Reported measurements

compound	density (measured) [g/cm³]
C (pyrolytic carbon)	2.21
Mg3Si2O5(OH)4 (C2/m, clino-chrysotile)	2.53
Au2Bi (maldonite, natural mineral)	15.5
CaO (298 K)	3.37